Reported measurements

As measured, Pb3(OH)2(CO3)2 is found to have a unit cell of a = 9.06 Å.

AgLa3GeS7 (hexagonal) was studied experimentally, and its unit cell equals a = 10.36 Å.

BC3N (hexagonal, turbostratic) was studied experimentally, and its unit cell equals a = 2.41 Å, c = 6.82 Å.

As measured, Ag2CdSnS4 (low-temperature orthorhombic, Pnm2_1, one of two possible indexings) is found to have a unit cell of a = 8.182 Å, b = 7.015 Å, c = 6.666 Å.